As measured, K (standard enthalpy of atomisation, 298 K) is found to have a cohesive energy of 90 kJ/mol.